Experimental results

Dy (lowest-temperature phase) by measurement -> magnetic order ferromagnetic
Fe2O3 (Pna21, ε, non-collinear) by measurement -> magnetic order ferrimagnetic
CePd2Si2 (I4/mmm, polycrystal, ThCr2Si2 type) by measurement -> magnetic order antiferromagnetic
GdMnO3 (film, orthorhombic perovskite, canted, below 20 K, epitaxial on SrTiO3(110)) by measurement -> magnetic order antiferromagnetic
GdNiC2 by measurement -> magnetic order antiferromagnetic
Cr2S3 (R-3, rhombohedral) by measurement -> magnetic order ferrimagnetic
CeMnNi4 by measurement -> magnetic order ferromagnetic
EuO (undoped) by measurement -> magnetic order ferromagnetic
V2O3 (low-temperature semiconducting phase) by measurement -> magnetic order antiferromagnetic
DyCr2Si2 by measurement -> magnetic order antiferromagnetic
Fe1.5Cr0.2 (Pm-3m, chromferide) by measurement -> magnetic order ferromagnetic
GdBaCo2O5.5 (Co spins; ferromagnetic between Néel and Curie temperatures) by measurement -> magnetic order antiferromagnetic